Experiment gives CaCl2 a heat capacity of 72.59 J/(mol K).
Experiments find that Y (293 K) has a heat capacity of 26 J/(mol K).
Experiments find that Cd (mean over the temperature range, 273 to 373 K) has a heat capacity of 25.8 J/(mol K).
Experiments find that Al has a heat capacity of 25.4 J/(mol K).
Experiments find that MnAs (298.15 K) has a heat capacity of 70.2 J/(mol K).
Experiment gives UOCl2 (298.15 K) a heat capacity of 95.1 J/(mol K).
Experiments find that Sm (300 K) has a heat capacity of 28.6 J/(mol K).
Experiment gives Yb (fcc, 293 K) a heat capacity of 25.3 J/(mol K).
Experiment gives Pt a heat capacity of 25.95 J/(mol K).
Experiment gives CuI (F-43m, zincblende, 300 K) a heat capacity of 54.24 J/(mol K).
Experiment gives Fe (Regnault 1840s value) a heat capacity of 26.59 J/(mol K).
Experiment gives MnCO3 (R-3c, rhodochrosite, corrected for impurities, 298.15 K) a heat capacity of 80.3 J/(mol K).
Experiment gives CaSO4(H2O)2 (298 K) a heat capacity of 191 J/(mol K).
Experiments find that Al2O3 (sapphire, 297.6 K) has a heat capacity of 76 J/(mol K).
Experiment gives InAs (cubic) a heat capacity of 47.78 J/(mol K).
Experiment gives Al (fcc, mean over 0-100 C, 273 to 373 K) a heat capacity of 24.7 J/(mol K).